Reported measurements

[measured] Ni0.779Mn0.221 (polycrystal, disordered, quenched from 1000 C): Curie temperature = 250 K
[measured] Ni: Curie temperature = 626 K
[measured] NiPt (disordered, disordered, quenched wire): Curie temperature = 87 K
[measured] MnSi: Curie temperature = 30 K
[measured] Tb (from antiferromagnetic phase): Curie temperature = 222 K
[measured] CeRu2Ge2: Curie temperature = 8 K
[measured] Nd0.5Ca0.4Sr0.1MnO3 (Pnma, polycrystal, orthorhombic perovskite, field cooled, 0.05 T): Curie temperature = 150 K
[measured] Sr2FeMoO6 (ordered perovskite, ferrimagnetic Néel temperature): Curie temperature = 450 K
[measured] Fe53Cr47 (P42/mnm, σ, approximate value): Curie temperature = 55 K
[measured] Cu2MnIn (Fm-3m, L2_1 (Heusler)): Curie temperature = 506 K
[measured] Fe3GeTe2 (bulk): Curie temperature = 207 K
[measured] Fe65Ni35 (crystalline Invar alloy): Curie temperature = 495 K
[measured] Pd0.9725Ni0.0275: Curie temperature = 7 K
[measured] SrAl0.4Fe11.6O19 (polycrystal, M-type): Curie temperature = 730 K
[measured] Ni41Co9Mn39Sb11 (austenite (Heusler parent phase), Curie point of the austenite parent phase): Curie temperature = 360 K
[measured] Au80V17Fe3: Curie temperature = 57 K